Reported measurements

- Zn (673 K): thermal conductivity (measured) 93.3 W/(m K)
- MgSiO3 (ceramic, 3.2% porosity, 300 K): thermal conductivity (measured) 6.7 W/(m K)
- Ru (300 K): thermal conductivity (measured) 116 W/(m K)
- U (high purity, 4 K): thermal conductivity (measured) 4.5 W/(m K)
- ZnFe2O4 (Fd-3m, spinel, approximate, 298 K): thermal conductivity (measured) 6.28 W/(m K)
- Ti: thermal conductivity (measured) 20.2 W/(m K)
- Pb (approximate value, 294 K): thermal conductivity (measured) 34.6 W/(m K)
- Bi1.99Cu0.01Te2.7Se0.3 (polycrystal, n-type, spark plasma sintered, 318 K): thermal conductivity (measured) 0.88 W/(m K)